Experimental results

## BaCl2(H2O)2 (298 K)
Measured results
formation enthalpy: -1456.9 kJ/mol

## BeS (298 K)
Measured results
formation enthalpy: -234.3 kJ/mol